Measured properties

formula & method & magnetic anisotropy constant [MJ/m³] \\
\hline
Ni0.482Fe0.518 (cooled at 1.2 C/h, more nearly ordered, 298 K) & experiment & 0.0003 \\
Ni2MnGa (nonmodulated tetragonal martensite, easy plane, nominal composition) & experiment & -0.203 \\
Yb2Co17 & experiment & -0.2 \\
Fe & experiment & 0.047 \\
Sm3Fe5O12 (garnet, cubic K1, 4.2 K) & experiment & -4 \\
Sm2Fe17N3 (R-3m, Th2Zn17 type, 298 K) & experiment & 8.9 \\
CuFe2O4 (78 K) & experiment & -0.0206 \\
Fe3O4 (spinel, 293 K) & experiment & -0.011 \\
BaFe12O19 (P63/mmc, M-type hexaferrite) & experiment & 0.3 \\
Mn0.747Co0.245Fe1.99O4 (K1, 290 K) & experiment & 0.0171 \\
FePt (P4/mmm, L10, uniaxial Ku, rounded to one digit) & experiment & 7 \\
MnCr2O4 (Fd-3m, spinel, K1, 20 K) & experiment & -0.0041 \\
Fe0.25Ni0.30Pt0.45 (P4/mmm, film, L1_0, 298 K) & experiment & 1.3 \\
Co (P63/mmc, hcp, bulk material) & experiment & 0.4 \\
Fe0.1Co0.4Ni0.5 (K1; composition in %, 473 K) & experiment & -0.0054 \\
NiMn0.02Fe1.9O4 (polycrystal) & experiment & -0.005 \\